[lab-measured] Pb5(PO4)3Cl (pyromorphite): density = 7 g/cm³
[lab-measured] V3Si (Pm-3n, A15, fast-neutron irradiated): density = 5.7 g/cm³
[lab-measured] BaSO4 (298 K): density = 4.5 g/cm³
[lab-measured] Sr (293 K): density = 2.6 g/cm³
[lab-measured] NpO2F2 (hexagonal): density = 6.4 g/cm³
[lab-measured] Hg3S2Cl2 (I213, corderoite, calculated from X-ray cell): density = 6.8 g/cm³
[lab-measured] SiO2 (β-tridymite): density = 2.2 g/cm³
[lab-measured] Ti (293 K): density = 4.5 g/cm³
[lab-measured] Lu: density = 9.8 g/cm³
[lab-measured] Ce(SO4)2(H2O)8 (298 K): density = 2.4 g/cm³
[lab-measured] UO2 (face-centred cubic): density = 11 g/cm³
[lab-measured] Cu (1173 K): density = 8.6 g/cm³
[lab-measured] SiO2 (quartz, average for natural mineral samples): density = 2.6 g/cm³
[lab-measured] SrZrO3 (orthorhombic-I perovskite, theoretical density, 298 K): density = 5.5 g/cm³
[lab-measured] UMn2 (Fd-3m, C15): density = 13 g/cm³
[lab-measured] Pu (β, 463 K): density = 18 g/cm³